When Nb (apparent Richardson value, uncorrected for temperature dependence) is measured, the work function is 3.96 eV. Researchers measured Mn (α) and found that its work function is 3.83 eV. Researchers measured Ag (Fm-3m, polycrystal, fcc) and found that its work function is 4 eV. Researchers measured W (polycrystal, average over exposed faces, mean of several experiments) and found that its work function is 4.5 eV. When Gd2O3 (apparent (Richardson) work function) is measured, the work function is 2.58 eV. Researchers measured Y2O3 (activated at 1723-1773 K) and found that its work function is 2 eV. Researchers measured Yb2O3 (film, coating on metal, extrapolated to 0 K from linear high-temperature fit) and found that its work function is 2.7 eV. When Si (Fd-3m, diamond, n-type) is measured, the work function is 4.85 eV. When MoS2 (effective work function of 2D material layer, surface not stated clean) is measured, the work function is 4.85 eV. Researchers measured Ni (polycrystal) and found that its work function is 4.8 eV. Researchers measured CaO (Richardson constant 0.01 A/cm2K2) and found that its work function is 1.76 eV. When Zn is measured, the work function is 4.29 eV.